GaN (P63mc, wurtzite, acceptor, N site, for Zn) by measurement -> defect level above the valence band 480 meV